In the laboratory, GaN (cubic, 300 K) shows a unit cell of a = 4.52 Å.